Values from experiment

formula	cohesive energy (lab-measured) [eV per atom]
C (Fd-3m, diamond)	7.3
Mg (P63/mmc, hcp, 298 K)	1.5
K (heat of sublimation to atoms)	0.93
Pd (standard sublimation enthalpy)	3.91
Co (heat of sublimation)	4.4
CdCl2	2.53
CsCl (Pm-3m, CsCl structure)	3.23
Ag (heat of sublimation)	2.84
ZnO	3.55
Pt	5.8455
ThS2	6.15
Al	3.36
Sn (I41/amd, β (body-centered tetragonal))	3.1
W (sublimation energy at 0 K, 0 K)	8.81
Cl (solid, at melting point)	1.4
H2O (hexagonal, 0 K)	3.3365
NiS (millerite)	4.12
La (heat of sublimation to atoms)	4.5
K (enthalpy of atomization)	0.93
Nb (Im-3m, bcc)	7.57
Cu (Fm-3m, fcc)	3.49
VBr3	3.36
Pb (standard sublimation enthalpy)	2.02
MgO	5.39
Th (heat of sublimation)	5.97
I (enthalpy of atomization from standard state, 298 K)	1.11
Ba (heat of sublimation)	1.8099
Zr (standard sublimation enthalpy)	6.32
I (orthorhombic, standard enthalpy of atomisation, 298 K)	1.107
ZrC (Fm-3m, NaCl type)	7.79
Nd (heat of sublimation at 298 K, 298 K)	3.28
Tb (P63/mmc, hcp)	3.9